When NdCo4B (1a site, for Nd, 4.2 K) is measured, the hyperfine field is 351.6 T.
When TbCo3FeB (2c site, for Fe, 85 K) is measured, the hyperfine field is 17.6 T.
When Fe2O3 (powder, ε, orthorhombic, Fe3 site, for Fe, 298 K) is measured, the hyperfine field is 38.4 T.
Researchers measured Fe3O4 (spinel, tetrahedral A site, Fe3+, for Fe, 298 K) and found that its hyperfine field is 49.1 T.